Measured properties

When RbI (Fm-3m, polycrystal, NaCl structure, Voigt-Reuss-Hill average of single-crystal constants, 298 K) is measured, the Young's modulus is 13.04 GPa.